The forbidden gap is 2.85 eV for Bi2O2(BO2(OH)), 0 eV for molybdenum borosilicide, 0 eV for vanadium monoboride (VB), 0 eV for molybdenum diboride, 5.96 eV for BN (hexagonal) and 0 eV for yttrium diboride (YB2).